Values from experiment

## Cu0.65Zn0.35 (polycrystal, α, annealed)
Experimental results
Young's modulus: 106 GPa

## Co
Experimental results
Young's modulus: 215.7 GPa

## Cu (polycrystal, random orientation)
Experimental results
Young's modulus: 125.05 GPa

## Al2O3 (polycrystal, trigonal, polycrystal average from single-crystal data, 293 K)
Experimental results
Young's modulus: 402 GPa

## Al6Si2O13 (mullite)
Experimental results
Young's modulus: 220 GPa

## SiO2 (amorphous, film)
Experimental results
Young's modulus: 72.9 GPa

## Mo (773 K)
Experimental results
Young's modulus: 302.04 GPa

## Fe (bcc, maximum over crystal directions, along [111])
Experimental results
Young's modulus: 280 GPa